Reported measurements

When Mn11Si19 (approximate, common to the higher manganese silicides) is measured, the unit cell is a = 5.53 Å.

Researchers measured EuS (Fm-3m, NaCl type, 298 K) and found that its unit cell is a = 5.97 Å.

Researchers measured RbTiOPO4 (KTP type) and found that its unit cell is a = 12.964 Å, b = 6.498 Å, c = 10.563 Å.

Researchers measured CaK2P2O7 and found that its unit cell is a = 9.79 Å, b = 5.69 Å, c = 12.97 Å.